Measured properties

Co2SiO4 (Pnma, Co1 (4a) site, for Co, 2.5 K) | measured | ordered moment 3.87 μB
MnS2 (Pa-3, pyrite, for Mn) | measured | ordered moment 5 μB
PrBa2Cu3O6.93 (powder, saturation, for Pr) | measured | ordered moment 0.79 μB
CeCu2Ge2 (for Ce, along c) | measured | ordered moment 0.77 μB
Mn3Si (Fm-3m, D0_3, C site, for Mn, 4.2 K) | measured | ordered moment 1.72 μB
ErMn2Si2 (for Mn) | measured | ordered moment 2.3 μB
Cr (amplitude of transverse spin density wave, 122 K to Néel temperature, for Cr) | measured | ordered moment 0.59 μB
Mn2Sb (P4/nmm, Cu2Sb type, site M(I), for Mn) | measured | ordered moment 2.13 μB
Fe3Si (Mn3Si type, other of two inequivalent Fe sites, for Fe) | measured | ordered moment 1.2 μB
NaCrSe2 (for Cr) | measured | ordered moment 2.3 μB
SrFeO2.9 (perovskite, average over Fe3+ and Fe4+, oxygen-deficient, for Fe, 4 K) | measured | ordered moment 2.3 μB
Co2MnSn (Fm-3m, L2_1, for Co) | measured | ordered moment 0.75 μB
NaMnSb (P4/nmm, PbFCl type, extrapolated to 0 K, for Mn) | measured | ordered moment 4.08 μB
Np3As4 (I-43d, Th3P4 type, for Np) | measured | ordered moment 1.74 μB
CsMnBr3 (P63/mmc, CsNiCl3 type, for Mn, 4.5 K) | measured | ordered moment 3.5 μB
Fe2(PO4)O (powder, α, iron(III) site, for Fe, along b, 4.2 K) | measured | ordered moment 4.26 μB
CeTiO3 (Pnma, orthorhombic, for Ce, 81 K) | measured | ordered moment 0.4 μB
Ca2Fe2O5 (Pnma, for Fe, 4.2 K) | measured | ordered moment 4.5 μB
Fe5Si3 (P63/mcm, D8_8 (Mn5Si3 type), 4d site, for Fe, 0 K) | measured | ordered moment 1.05 μB
Cr (powder, average moment per atom, for Cr) | measured | ordered moment 0.4 μB
UOTe (tetragonal, for U) | measured | ordered moment 2.7 μB
CeAl2Ga2 (I4/mmm, ThCr2Si2 type, for Ce) | measured | ordered moment 1.18 μB
Ni2MnGa (Fm-3m, L2_1, extrapolated to 0 K, for Mn, 0 K) | measured | ordered moment 2.74 μB
NiO (antiferromagnetic ordered phase, for Ni) | measured | ordered moment 1.9 μB
Rb2CrCl4 (I4/mmm, K2NiF4 type, for Cr, in the basal plane, 4.2 K) | measured | ordered moment 3.7 μB
NiO (rock salt, for Ni) | measured | ordered moment 2 μB
CrAs (Pnma, MnP type, for Cr) | measured | ordered moment 1.7 μB
HoNi2B2C (for Ho, 2 K) | measured | ordered moment 9.06 μB
Pr0.7Ca0.3VO3 (orthorhombic, low temperature, metallic, weakly ordered, for V) | measured | ordered moment 0.14 μB
V2O3 (monoclinic, low-temperature antiferromagnetic phase, approximate, for V) | measured | ordered moment 1.2 μB
MnCrF5 (for Mn, along [010]) | measured | ordered moment 3.9 μB
HoP (flopside spin structure, slight tetragonal distortion, for Ho, 1.3 K) | measured | ordered moment 8.8 μB